{"formula": "Ti (α, hcp)", "source": "experimental", "Young's modulus [GPa]": 108}
{"formula": "Yb0.35Co4Sb12 (polycrystal, hot-pressed)", "source": "experimental", "Young's modulus [GPa]": 136.9}
{"formula": "MgB2 (60 mN load, inclusion grains in sintered sample)", "source": "experimental", "Young's modulus [GPa]": 385}
{"formula": "Fe0.938Si0.062 (3.2 wt% Si, along [110], 298 K)", "source": "experimental", "Young's modulus [GPa]": 216}